Values from experiment

[lab-measured] WO3 (indirect): band gap = 2.6 eV
[lab-measured] Si (indirect, low temperature): band gap = 1.2 eV
[lab-measured] HfS2 (bulk): band gap = 2.0 eV
[lab-measured] InN (P63mc, film, wurtzite, average of four films, corrected to zero carrier density and zero strain, spectroscopic ellipsometry, 298 K): band gap = 0.7 eV
[lab-measured] SnO2 (tetragonal, direct): band gap = 3.8 eV
[lab-measured] Ga2O3 (β, approximate value): band gap = 4.5 eV
[lab-measured] Ga0.49In0.51As (polycrystal, direct, n-type, extrapolated to 0 K, optical absorption, 0 K): band gap = 0.8 eV
[lab-measured] SiC (F-43m, 3C): band gap = 2.4 eV
[lab-measured] In0.49Ga0.51P (approximate, lattice-matched to GaAs): band gap = 1.9 eV
[lab-measured] HgS (cinnabar (alpha), direct): band gap = 2.1 eV
[lab-measured] AgInO2 (α, delafossite): band gap = 1.9 eV
[lab-measured] SiC (α, indirect, 300 K): band gap = 3.0 eV
[lab-measured] CdSe (P63mc, wurtzite, direct, 4 K): band gap = 1.8 eV
[lab-measured] BiOF: band gap = 3.4 eV
[lab-measured] ZnTe (bulk (large) crystals): band gap = 2.2 eV
[lab-measured] Bi2AlTaO7: band gap = 2.8 eV